Laboratory data

## CdSe (P63mc, wurtzite, 298 K)
Measured results
density: 5.6738 g/cm³

## ZnMn2O4 (I41/amd, hetaerolite)
Measured results
density: 5.2 g/cm³

## Al2SiO4F2 (topaz, pycnite variety)
Measured results
density: 3.5 g/cm³

## BaCa4Si15O35(H2O)11 (macdonaldite)
Measured results
density: 2.27 g/cm³

## I2O5 (P21/c)
Measured results
density: 5.08 g/cm³

## As2S3 (P21/c, orpiment)
Measured results
density: 3.5 g/cm³

## Ti2Rh
Measured results
density: 6.76 g/cm³

## BeAl2O4 (chrysoberyl, colourless natural gem)
Measured results
density: 3.7 g/cm³

## WC (theoretical (fully dense))
Measured results
density: 15.7 g/cm³

## Ca5Ta2TiO12 (Pnma, ceramic, orthorhombic perovskite, theoretical X-ray density)
Measured results
density: 5.41 g/cm³

## Li3AuO3 (P42/mnm, powder)
Measured results
density: 5.93 g/cm³

## TiN (cubic fcc)
Measured results
density: 5.39 g/cm³